Experiments find that Co2MnGe (Fm-3m, L2_1 Heusler, bulk) has a unit cell of a = 5.743 Å.
Experiment gives Li (Im-3m, bcc, 77 K) a unit cell of a = 3.5 Å.
Experiment gives Pb2Sr2TbCu3O8 (powder) a unit cell of a = 5.403 Å, b = 5.443 Å, c = 15.732 Å.
Experiment gives HoMnO3 (orthorhombic, prepared at high pressure) a unit cell of a = 5.26 Å.
Experiment gives CaTiO3 (orthorhombic phase II, 298 K) a unit cell of a = 5.367 Å, b = 7.644 Å, c = 5.444 Å.
Experiment gives Sc3C (cubic) a unit cell of a = 4.67 Å.
Experiment gives Ti0.91Ga0.09 (P63/mmc, cph (αTi)) a unit cell of a = 2.927 Å, c = 4.662 Å.
Experiment gives NH4Al(SO4)2 (P321) a unit cell of a = 4.724 Å, c = 8.225 Å.
Experiment gives U8O19 (δ-U3O7, monoclinic) a unit cell of a = 5.378 Å, b = 5.559 Å, c = 5.378 Å.
Experiment gives MoCl4 (P-31c, α) a unit cell of a = 6.05 Å, c = 11.67 Å.
Experiment gives NaZn2(OH)(SeO3)2 (orthorhombic) a unit cell of a = 13.332 Å, b = 6.076 Å, c = 8.326 Å.
Experiments find that Ce3Cl(SiS4)2 (monoclinic) has a unit cell of b = 7.71 Å.
Experiments find that CuLa3SnS7 (hexagonal) has a unit cell of c = 6.027 Å.
Experiments find that ZnO (hexagonal) has a unit cell of a = 3.3 Å, c = 5.2 Å.
Experiment gives Hg3CrO4S2 (edoylerite, monoclinic) a unit cell of b = 14.832 Å.
Experiments find that Sr1.0Pb9.0(PO4)6F2 (P63/m, apatite) has a unit cell of a = 9.873 Å, c = 7.35 Å.